Measured properties

Q: What unit cell has been measured for MnO2 (P42/mnm, rutile)?
A: c = 2.89 Å.

Q: What unit cell has been measured for Ga1.2Fe0.8O3 (powder, orthorhombic)?
A: c = 5.085 Å.

Q: What unit cell has been measured for PbS (cF8)?
A: a = 5.93 Å.

Q: What unit cell has been measured for W2N (β (hexagonal))?
A: a = 2.89 Å, c = 22.85 Å.

Task: give the experimental result for LiAlB14 (MgAlB14 type, Imam setting; slightly off-stoichiometric).
Answer: unit cell a = 5.847 Å, b = 8.143 Å, c = 10.354 Å

Q: What unit cell has been measured for SrRh2 (Fd-3m, MgCu2 type, melted in iron crucible under helium)?
A: a = 7.706 Å.

Q: What unit cell has been measured for Sb (hex)?
A: a = 4.307 Å, c = 11.273 Å.

Task: give the experimental result for AlN (P63mc, wurtzite).
Answer: unit cell a = 3.116 Å, c = 4.985 Å

Task: give the experimental result for FeRh (cP2).
Answer: unit cell a = 2.998 Å

Task: give the experimental result for N2 (α, cubic).
Answer: unit cell a = 5.67 Å

Task: give the experimental result for Li2SO4(H2O) (monoclinic).
Answer: unit cell a = 8.18 Å, b = 4.87 Å, c = 5.45 Å

Q: What unit cell has been measured for FeNbO4 (powder, wolframite)?
A: b = 5.619 Å.

Task: give the experimental result for Tl2Ba2CaCu2O8 (I4/mmm, Tl2212).
Answer: unit cell a = 3.854 Å

Task: give the experimental result for V3Rh5 (ε, orthorhombic).
Answer: unit cell a = 5.42 Å

Q: What unit cell has been measured for C5.5CoCl2.07 (stage 1 graphite intercalation compound, c-axis identity period (layer repeat))?
A: c = 9.5 Å.

Q: What unit cell has been measured for NdInAg2 (Fm-3m, L21 Heusler)?
A: a = 7.044 Å.

Task: give the experimental result for NaB3O5 (α, 295 K).
Answer: unit cell a = 10.085 Å, b = 11.363 Å, c = 10.845 Å

Q: What unit cell has been measured for CuTaS3 (oP20, CuTaS3 type)?
A: a = 9.49 Å, b = 3.53 Å, c = 11.82 Å.

Task: give the experimental result for Tb (P63/mmc, hcp, 293 K).
Answer: unit cell a = 3.607 Å, c = 5.7 Å

Q: What unit cell has been measured for U2Mn3Si5 (P4/mnc, tetragonal)?
A: a = 10.57 Å, c = 5.435 Å.

Q: What unit cell has been measured for ZrN (cF8)?
A: a = 4.56 Å.

Task: give the experimental result for TlS (I4/mcm, TlSe type (B37), tetragonal).
Answer: unit cell a = 7.79 Å, c = 6.8 Å

Q: What unit cell has been measured for Pr (Im-3m, bcc, high-temperature phase, above 795 C)?
A: a = 4.12 Å.

Q: What unit cell has been measured for KVCl3 (P63/mmc, CsNiCl3 type)?
A: a = 6.9 Å, c = 5.98 Å.